{"formula": "AuCd (115Cd tracer, for Cd, 603 to 893 K)", "source": "experimental", "activation energy of diffusion [kcal/mol]": 28}
{"formula": "Cu0.7Ni0.2Zn0.1 (for Zn, 1073 to 1173 K)", "source": "experimental", "activation energy of diffusion [kcal/mol]": 45}
{"formula": "Ti (polycrystal, β, lower-energy term of two, for Sn, 1223 to 1873 K)", "source": "experimental", "activation energy of diffusion [kcal/mol]": 31.6}
{"formula": "Ti (polycrystal, β, second of two listed Arrhenius terms, for Cr, 1223 to 1873 K)", "source": "experimental", "activation energy of diffusion [kcal/mol]": 61}
{"formula": "Co0.51Al0.49 (Pm-3m, B2, for Co, 1273 to 1573 K)", "source": "experimental", "activation energy of diffusion [kcal/mol]": 102}
{"formula": "Au0.65Ag0.13Cu0.221 (ternary partial chemical diffusion coefficient D_AgAg, Au as dependent component, for Ag, 773 to 1043 K)", "source": "experimental", "activation energy of diffusion [kcal/mol]": 43.2}
{"formula": "C (for Ni, along c, 1023 to 1333 K)", "source": "experimental", "activation energy of diffusion [kcal/mol]": 53.3}
{"formula": "Ni0.8097Mn0.18Mo0.0103 (for Mn)", "source": "experimental", "activation energy of diffusion [kcal/mol]": 72.7}
{"formula": "Mo0.5W0.5 (polycrystal, for W, 1973 to 2773 K)", "source": "experimental", "activation energy of diffusion [kcal/mol]": 95}
{"formula": "C (for Th, in the basal plane, 1673 to 2473 K)", "source": "experimental", "activation energy of diffusion [kcal/mol]": 145.4}
{"formula": "Li (polycrystal, 92.5% purity, for Na, 325 to 449 K)", "source": "experimental", "activation energy of diffusion [kcal/mol]": 12.61}
{"formula": "U (γ, chemical diffusion, for H, 1073 to 1243 K)", "source": "experimental", "activation energy of diffusion [kcal/mol]": 11.4}